Values from experiment

Ge (heavy holes) by measurement -> hole mass 0.33 m_e
Si (density-of-states) by measurement -> hole mass 0.55 m_e
Si by measurement -> hole mass 0.59 m_e
SiC (300 K) by measurement -> hole mass 1.2 m_e